Experimental results

As measured, Ba(Ag0.5I0.5)O3 (Fm-3m, (NH4)3FeF6 type) is found to have a unit cell of a = 8.46 Å.
As measured, K2MgSi5O12 (α, isometric) is found to have a unit cell of a = 13.39 Å.
Se (P3121, grey, A8, 293 K) was studied experimentally, and its unit cell equals a = 4.364 Å, c = 4.959 Å.
As measured, FeAl3 (θ, monoclinic) is found to have a unit cell of a = 15.489 Å, b = 8.083 Å, c = 12.476 Å.
As measured, SrAs2O6 (P-31m, PbSb2O6 type) is found to have a unit cell of a = 4.85 Å, c = 5.41 Å.
In2MgO4 (Fd-3m, spinel) was studied experimentally, and its unit cell equals a = 8.828 Å.
ZrP2O7 (K6_1) was studied experimentally, and its unit cell equals a = 8.2 Å.
Ti (P63/mmc, hcp, average of several determinations, 298 K) was studied experimentally, and its unit cell equals a = 2.95 Å, c = 4.684 Å.
As measured, Y2O3 (Ia-3, doped with about 1 at.% Nd) is found to have a unit cell of a = 10.604 Å.
As measured, Y2InSbO7 (Fd-3m, pyrochlore) is found to have a unit cell of a = 10.432 Å.
As measured, Mn1.2Co1.8O4 (cubic spinel) is found to have a unit cell of a = 8.316 Å.
BaGe3O6(OH)2 was studied experimentally, and its unit cell equals a = 12.703 Å, b = 4.905 Å, c = 9.418 Å.
TiCuH0.97 (powder, β hydride, tetragonal) was studied experimentally, and its unit cell equals a = 3.04 Å, c = 6.85 Å.
Cr7C3 was studied experimentally, and its unit cell equals a = 13.89 Å, c = 4.532 Å.
Al2O3 (δ, contains trace water) was studied experimentally, and its unit cell equals a = 7.94 Å, b = 7.94 Å, c = 23.5 Å.
As measured, Fe2(SeO3)3(H2O)6 (mandarinoite) is found to have a unit cell of a = 16.81 Å, b = 7.88 Å, c = 10.019 Å.